Experimental results

formula & method & density [g/cm³] \\
\hline
(Na2O)0.35(B2O3)0.65 (amorphous, annealed glass, batch composition) & experiment & 2.384 \\
PrSi2 (orthorhombic) & experiment & 5.38 \\
BaAl12O19 (293 K) & experiment & 3.64 \\
Lu3Al5O12 (garnet) & experiment & 6.7 \\
U (P42/mnm, β, 941 to 1048 K) & experiment & 18.13 \\
Mg2(B6O7(OH)6)2(H2O)9 (R-3c, macallisterite, directly measured, not X-ray density) & experiment & 1.868 \\
PuO2 (face-centered cubic) & experiment & 11.44 \\
NiAl2O4 (Fd-3m, spinel) & experiment & 4.5 \\
CrP (orthorhombic) & experiment & 5.49 \\
CsBH4 (cubic) & experiment & 2.404 \\
Fe2(SO4)3 (291 K) & experiment & 3.1 \\
U (Cmcm, α, 298 K) & experiment & 19.07 \\
K3Sm(NH2)6 (C2/m, powder) & experiment & 2.3 \\
Zn2AsO4OH (P-1, paradamite) & experiment & 4.55 \\
CoAsS (Pa-3, cobaltite) & experiment & 6.302 \\
Np (orthorhombic, 293 K) & experiment & 20.49 \\
CaMgSi2O6 (diopside, 298 K) & experiment & 3.275 \\
MoSe2 & experiment & 6.9 \\
Nd3Fe27.0V2.0H4.0 (C2/m, powder) & experiment & 7.559 \\
Fe2.85Mn0.08Al0.08BeSi2.97O9.10F1.18(OH)0.72 (Pna21, febefsite) & experiment & 3.568 \\
Mg3Al2Si3O12 (pyrope, specific gravity of natural mineral) & experiment & 3.6 \\
KNaCuSi4O10 (litidionite, triclinic) & experiment & 2.75 \\
Ru & experiment & 12.48 \\
ZnSnSb2 (298 K) & experiment & 5.67 \\